CoS2 (Pa-3, pyrite, 298 K) was studied experimentally, and its formation enthalpy equals -36.6 kcal/mol.

KOH (298 K) was studied experimentally, and its formation enthalpy equals -102 kcal/mol.

ThCl4(H2O)4 (298 K) was studied experimentally, and its formation enthalpy equals -589.2 kcal/mol.

Mn2O3 (298 K) was studied experimentally, and its formation enthalpy equals -233 kcal/mol.

NiSO4(H2O)6 (retgersite (α, green, tetragonal)) was studied experimentally, and its formation enthalpy equals -641.21 kcal/mol.

LiI was studied experimentally, and its formation enthalpy equals -61.21 kcal/mol.

Co(IO3)2(H2O)2 (298 K) was studied experimentally, and its formation enthalpy equals -258.6 kcal/mol.

As measured, FeS (298 K) is found to have a formation enthalpy of -23.87 kcal/mol.

As measured, BaHAsO4(H2O) (298 K) is found to have a formation enthalpy of -412.6 kcal/mol.

Al2Se3 (298 K) was studied experimentally, and its formation enthalpy equals -129 kcal/mol.

HoI3 (298 K) was studied experimentally, and its formation enthalpy equals -149 kcal/mol.

K2SO4 (298 K) was studied experimentally, and its formation enthalpy equals -343 kcal/mol.

ZnI2 (298 K) was studied experimentally, and its formation enthalpy equals -49.7 kcal/mol.

MnSi (B20, 298 K) was studied experimentally, and its formation enthalpy equals -14.5 kcal/mol.

As measured, PbS (298 K) is found to have a formation enthalpy of -22.4 kcal/mol.

Sb2(SO4)3 (298 K) was studied experimentally, and its formation enthalpy equals -574.2 kcal/mol.